Reported measurements

CuGaTe2 by measurement -> Young's modulus 60.4 GPa
W (Im-3m, bcc, 298 K) by measurement -> Young's modulus 389 GPa
Fe (Im-3m, α, bcc, along [111]) by measurement -> Young's modulus 284 GPa
Ta (polycrystal, annealed sheet, 300 K) by measurement -> Young's modulus 194 GPa